Measured properties

According to lab measurements, Li0.06(Na0.5K0.5)0.94NbO3 (ceramic, tetragonal perovskite, tetragonal to cubic, at 1 kHz) has a ferroelectric Curie temperature of 442 °C.
In the laboratory, Sr2Bi4Ti5O18 (ceramic, co-precipitation) shows a ferroelectric Curie temperature of 260 °C.
According to lab measurements, Ba0.9Pb0.1TiO3 (ceramic) has a ferroelectric Curie temperature of 150 °C.
In the laboratory, K0.5Na0.5NbO3 (tetragonal to cubic transition, from permittivity) shows a ferroelectric Curie temperature of 393 °C.
According to lab measurements, PbZr0.975Ti0.025O3 (doped with 1 wt% Nb2O5, approximate) has a ferroelectric Curie temperature of 215 °C.
In the laboratory, Ba2NaNb5O15 (tetragonal tungsten bronze type, approximate, depends on stoichiometry) shows a ferroelectric Curie temperature of 570 °C.
According to lab measurements, Gd2(MoO4)3 (β) has a ferroelectric Curie temperature of 163 °C.
In the laboratory, NaNbO3 (perovskite) shows a ferroelectric Curie temperature of -200 °C.
According to lab measurements, LiTaO3 has a ferroelectric Curie temperature of 655 °C.
In the laboratory, PbNb2O6 (orthorhombic tungsten bronze, approximate) shows a ferroelectric Curie temperature of 570 °C.
In the laboratory, Ba6FeNb9O30 (tungsten bronze type) shows a ferroelectric Curie temperature of -140 °C.
In the laboratory, (PbFe0.5Nb0.5O3)0.53(PbFe0.6667W0.3333O3)0.30(PbMg0.3333Nb0.6667O3)0.17(PbTiO3)0.07 (ceramic, perovskite, with 0.2 wt% Mn oxide) shows a ferroelectric Curie temperature of 45 °C.
In the laboratory, Na0.5Bi4.5Ti4O15 (ceramic, bismuth layer-structured) shows a ferroelectric Curie temperature of 654 °C.
According to lab measurements, K5Sr22Nb51O152 (tetragonal tungsten bronze) has a ferroelectric Curie temperature of 138 °C.
According to lab measurements, Cd2CrNbO6 (pyrochlore type) has a ferroelectric Curie temperature of -203 °C.
According to lab measurements, LaBGeO5 (approximate value) has a ferroelectric Curie temperature of 530 °C.
In the laboratory, (K0.4Na0.6Nb0.96Sb0.04O3)0.96(Bi0.5K0.5Zr0.9Hf0.1O3)0.04 (ceramic) shows a ferroelectric Curie temperature of 258 °C.
In the laboratory, PbMg0.3Nb0.6Ti0.1O3 (approximate, relaxor solid solution) shows a ferroelectric Curie temperature of 40 °C.
In the laboratory, Ba0.85Ca0.15Ti0.9Zr0.1O3 (ceramic, rhombohedral-tetragonal phase boundary) shows a ferroelectric Curie temperature of 90 °C.
According to lab measurements, Pb(Zr0.52Ti0.48)O3 (perovskite, morphotropic phase boundary composition) has a ferroelectric Curie temperature of 386 °C.
In the laboratory, Pb(In0.12Mg0.14Nb0.4Ti0.34)O3 shows a ferroelectric Curie temperature of 184 °C.
In the laboratory, K0.45Sr0.55La0.06Nb1.73O5.19 (tetragonal tungsten bronze, nominal melt composition) shows a ferroelectric Curie temperature of 59 °C.
According to lab measurements, Sr0.8Ca0.2Bi4Ti4O15 (ceramic, Fe2O3 added) has a ferroelectric Curie temperature of 595 °C.
According to lab measurements, K3Li2Nb5O15 (tetragonal tungsten bronze) has a ferroelectric Curie temperature of 420 °C.
According to lab measurements, BaTiO3 (tetragonal, cubic to tetragonal) has a ferroelectric Curie temperature of 120 °C.
According to lab measurements, Pb(Zr0.75Ti0.25)O3 (ceramic, rhombohedral perovskite) has a ferroelectric Curie temperature of 320 °C.
According to lab measurements, LiNbO3 (lithium niobate type, approximate) has a ferroelectric Curie temperature of 1210 °C.
According to lab measurements, SrTeO3 (upper transition; ferroelectric only between 312 and 485 C) has a ferroelectric Curie temperature of 485 °C.
In the laboratory, (PbCo0.3333Nb0.6667O3)0.67(PbTiO3)0.33 (approximate, morphotropic phase boundary composition) shows a ferroelectric Curie temperature of 250 °C.
According to lab measurements, LiNbO3 (trigonal) has a ferroelectric Curie temperature of 1150 °C.
In the laboratory, AgVO3 shows a ferroelectric Curie temperature of 180 °C.
According to lab measurements, Ba0.67Sr0.33TiO3 (ceramic, field-induced pyroelectric operation) has a ferroelectric Curie temperature of 25 °C.